Measured properties

In the laboratory, La1.85Sr0.15CuO4 (equatorial, in CuO2 layers, for Cu-O, 300 K) shows a bond length of 1.887 Å.

In the laboratory, CaHI (for Ca-H) shows a bond length of 2.49 Å.

According to lab measurements, Cs2PuCl6 (P-3m1, powder, K2GeF6 type, for Pu-Cl) has a bond length of 2.62 Å.

In the laboratory, Mn11Si19 (P-4n2, shortest of several inequivalent distances, for Si-Si) shows a bond length of 2.39 Å.

According to lab measurements, Co2(OH)3Cl (rhombohedral, Co site with six OH, for Co-O) has a bond length of 2.12 Å.

In the laboratory, IrB1.35 (mC19, for Ir-Ir) shows a bond length of 2.66 Å.

According to lab measurements, Mg2SiO4 (Pnma, forsterite, Si-O(1) bond, for Si-O, 803 K) has a bond length of 1.611 Å.

In the laboratory, IrP3 (Im-3, skutterudite, shorter side of pnicogen rectangle, for P-P) shows a bond length of 2.233 Å.

According to lab measurements, Cr (Im-3m, bcc, for Cr-Cr, 298 K) has a bond length of 2.498 Å.

In the laboratory, Mg2SiO4 (Pnma, forsterite, Mg2-O2, for Mg-O) shows a bond length of 2.045 Å.

In the laboratory, KPtF6 (for Pt-F) shows a bond length of 1.886 Å.

In the laboratory, SrNdMnO4 (I4/mmm, K2NiF4 type, four short bonds of elongated octahedron, for Mn-O) shows a bond length of 1.89 Å.

In the laboratory, HBO2 (II, monoclinic, mean in planar BO3 units, for B-O) shows a bond length of 1.367 Å.

In the laboratory, Bi (amorphous, film, first peak of radial distribution function, for Bi-Bi, 4.2 K) shows a bond length of 3.32 Å.

According to lab measurements, V4Al23 (P63/mmc, β, hP54, for Al-V) has a bond length of 2.52 Å.

According to lab measurements, K2NaMnF6 (tetragonally distorted K2NaAlF6 type, four short bonds of elongated octahedron, for Mn-F) has a bond length of 1.86 Å.

According to lab measurements, Sb (R-3m, rhombohedral, for Sb-Sb, 298 K) has a bond length of 2.904 Å.

According to lab measurements, Ba0.975La0.01667TiO3 (Ba-O1 bond, for Ba-O) has a bond length of 2.824 Å.

According to lab measurements, Er5(BO3)2F9 (C2/c, shortest of three B-O distances, for B-O, 293 K) has a bond length of 1.364 Å.

In the laboratory, CaAl2Si2O8 (P-1, anorthite, mean of T1moo site, for Al-O) shows a bond length of 1.752 Å.

According to lab measurements, NaN3 (R-3m, CsCl2I type, for N-N) has a bond length of 1.17 Å.

According to lab measurements, NaNO3 (soda-niter, for Na-O) has a bond length of 2.42 Å.

In the laboratory, Cr(NH3)6Ni(H2O)6Cl5(NH4Cl)0.5 (Fd-3, for Ni-O) shows a bond length of 2.04 Å.

In the laboratory, VOCl2 (Immm, powder, for V-O) shows a bond length of 1.92 Å.